Reported measurements

| compound | cohesive energy [kcal/mol], experimental |
|---|---|
| Sn (α, heat of sublimation) | 70 |
| Mg (298 K) | 36 |
| Ta (heat of sublimation at 25 C, 298 K) | 200 |
| Eu (enthalpy of atomization at 300 K, 300 K) | 43 |
| Ho (enthalpy of atomization at 298 K, 298 K) | 72 |
| W | 202 |
| Dy (P63/mmc, hcp, heat of sublimation at 25 C, 298 K) | 70 |
| K | 21 |
| ZnO (atomization energy per formula unit) | 174 |
| Pb (enthalpy of formation of gaseous atoms, 298 K) | 47 |
| Si (atomisation enthalpy at 300 K, 300 K) | 105 |
| BaO (Fm-3m, rock salt) | 235 |
| Pr (heat of vaporization at 0 K, 0 K) | 85 |
| Ge (standard heat of atomization) | 90 |
| InAs (atomization energy per formula unit) | 132 |
| Er (heat of vaporization at 298 K, 298 K) | 76 |
| V (standard sublimation enthalpy) | 122 |
| Sb (heat of formation of gaseous atoms) | 63 |
| Al (heat of atomization from standard state, 298 K) | 75 |
| Mn (heat of formation of gaseous atoms) | 67 |
| Cd (P63/mmc, hcp, atomization enthalpy at 298 K, 298 K) | 27 |
| Ba (enthalpy of atomization at 300 K, 300 K) | 42 |
| Yb (heat of vaporization at 0 K, 0 K) | 36 |
| Eu (Im-3m, bcc, heat of sublimation at 25 C, 298 K) | 43 |
| Ru (heat of sublimation to free atoms, 298 K) | 160 |
| Eu (enthalpy of atomisation at 298 K, 298 K) | 42 |
| K (heat of atomization at 298 K, 298 K) | 22 |
| Zr (enthalpy of atomisation at 298 K, 298 K) | 144 |
| W (heat of sublimation at 25 C, 298 K) | 202 |
| LiBr | 149 |
| Nb (Im-3m, bcc, heat of sublimation) | 171 |
| Ti (enthalpy of formation of gaseous atoms at 298 K, 298 K) | 112 |